Laboratory data

As measured, Al2O3 (γ, cubic cell) is found to have a unit cell of a = 7.9 Å.
Ca2SnS4 (orthorhombic) was studied experimentally, and its unit cell equals c = 6.538 Å.
Y0.1Eu0.9Ba2Cu3O7 was studied experimentally, and its unit cell equals a = 3.85 Å, b = 3.87 Å, c = 11.77 Å.
As measured, Rb2ZnSn2S6 (monoclinic, along c, 183 K) is found to have a unit cell of c = 7.285 Å.
NbO (Fm-3m, cubic) was studied experimentally, and its unit cell equals a = 4.201 Å.
As measured, Li3TiS3 is found to have a unit cell of b = 3.46 Å, c = 9.12 Å.
La2NiGe (La2NiGe type) was studied experimentally, and its unit cell equals a = 7.947 Å, c = 14.262 Å.
As measured, CeP (Fm-3m, B1) is found to have a unit cell of a = 5.91 Å.
HoRh1.2Sn3.9 (face-centered-cubic phase III) was studied experimentally, and its unit cell equals a = 13.75 Å.
NbC (fcc) was studied experimentally, and its unit cell equals a = 4.46 Å.
As measured, CoSO4(H2O)7 (bieberite) is found to have a unit cell of a = 14.048 Å, b = 6.494 Å, c = 10.925 Å.
As measured, La0.6Ba0.4Fe0.04Mn0.96O3 (R-3c, powder, rhombohedral perovskite) is found to have a unit cell of a = 5.532 Å, c = 13.543 Å.
As measured, Sr2.71La0.29Sn0.77Bi2.23Se8 (orthorhombic) is found to have a unit cell of a = 13.047 Å, b = 4.262 Å, c = 29.22 Å.
Fe0.948O (Fm-3m, wüstite, NaCl type, 51.34 at.% O) was studied experimentally, and its unit cell equals a = 4.311 Å.
As measured, Tl0.8K0.2Fe3(SO4)2(OH)6 (dorallcharite) is found to have a unit cell of a = 7.33 Å, c = 17.633 Å.
Cu1.8125S (roxbyite) was studied experimentally, and its unit cell equals a = 13.405 Å, b = 13.409 Å, c = 15.485 Å.